formula, source, unit cell
"KNO3 (α, orthorhombic, G0_2)", experimental, "a = 5.41 Å, b = 9.16 Å, c = 6.43 Å"
"TiAu (β, two-phase alloy, 48 at.% Au)", experimental, "a = 4.63 Å, b = 2.94 Å, c = 4.88 Å"
"LiYO2 (I41/amd, tetragonal, α-LiFeO2 type)", experimental, "a = 4.44 Å, c = 10.35 Å"
"Pb5(AsO4)3Cl (clinomimetite, monoclinic, P21/b setting)", experimental, "a = 10.18 Å, c = 7.46 Å"
CaTa4O11 (calciotantite), experimental, "a = 6.23 Å, c = 12.22 Å"
Na3TaO4 (monoclinic), experimental, "a = 12.23 Å, b = 12.85 Å, c = 5.73 Å"
Pt3Ge2 (orthorhombic), experimental, "a = 12.24 Å, b = 7.55 Å, c = 6.85 Å"
"Na2NiFeF7 (orthorhombic weberite type, 298 K)", experimental, "a = 7.23 Å, b = 10.3 Å, c = 7.45 Å"
"Fe7Mo6 (hR13, hexagonal axes)", experimental, a = 4.76 Å
YCa4O(BO3)3, experimental, "a = 8.05 Å, b = 15.96 Å, c = 3.52 Å"
"Na0.79WO3 (powder, x inferred from lattice constant)", experimental, a = 3.85 Å
Cd0.75Hg0.25B4O7 (powder), experimental, "a = 8.73 Å, b = 14.17 Å, c = 8.24 Å"
"PrEr3S6 (monoclinic, unique axis c (gamma angle given))", experimental, "a = 10.92 Å, b = 11.22 Å, c = 3.96 Å"
Mg3P2 (Mn2O3 type), experimental, a = 12.03 Å
"(Sr1.5La0.5)(Co0.5Ti0.5)O4 (I4/mmm, K2NiF4 type)", experimental, "a = 3.85 Å, c = 12.62 Å"
"Ba3NpO6 ((pseudo-)cubic, pseudo-cubic cell)", experimental, a = 8.86 Å
"Ba2CuO4 (film, 214, epitaxial on SrTiO3)", experimental, c = 14.6 Å
"(NbSe4)3I (P4/mnc, tetragonal)", experimental, "a = 9.49 Å, c = 19.13 Å"
"Ce2InNi2 (P4/mbm, U3Si2 type)", experimental, "a = 7.5 Å, c = 3.75 Å"
"BaAl2Si2O8(H2O) (cymrite, pseudo-cell)", experimental, "a = 5.33 Å, c = 7.71 Å"
"AgI (Im-3m, powder, alpha, bcc, 623 K)", experimental, a = 5.09 Å
Cr2S3 (trigonal), experimental, "a = 5.94 Å, c = 16.79 Å"
"NaNbO3 (perovskite, monoclinic pseudocubic one-formula cell)", experimental, a = 3.92 Å
"LaMg0.5Ir0.5O3 (perovskite, pseudocubic subcell, cube root of volume per formula unit)", experimental, a = 3.96 Å